Laboratory data

When HgEuGeSe4 (orthorhombic, calculated from X-ray cell) is measured, the density is 6.606 g/cm³.

Researchers measured Yb (298 K) and found that its density is 6.9 g/cm³.

When CoGe1.5S1.5 (cubic, directly measured density) is measured, the density is 5.54 g/cm³.

Researchers measured CaAl12O19 and found that its density is 3.69 g/cm³.

When ThC (NaCl type) is measured, the density is 10.67 g/cm³.

When Ba3MgNb2O9 (P-3m1, 1:2 ordered hexagonal perovskite, theoretical density from lattice parameters) is measured, the density is 6.236 g/cm³.

Researchers measured K4GeSe4 (cubic, 203 K) and found that its density is 3.155 g/cm³.

When Ca5(AsO4)3F (svabite, natural mineral, specific gravity) is measured, the density is 3.52 g/cm³.

Researchers measured KHf2(PO4)3 (directly measured density) and found that its density is 4.4 g/cm³.

Researchers measured SrCd0.5U0.5O3 (perovskite, from unit-cell volume) and found that its density is 6.878 g/cm³.

Researchers measured MgO (Fm-3m, periclase, specific gravity of mineral) and found that its density is 3.56 g/cm³.

When Cs2MnF6 (Fm-3m, K2PtCl6 type) is measured, the density is 4.068 g/cm³.